C (graphite, standard enthalpy of atomisation, not 0 K energy) | experimental | cohesive energy 716.67 kJ/mol
Ce (enthalpy of sublimation at 298 K, 298 K) | experimental | cohesive energy 430.1 kJ/mol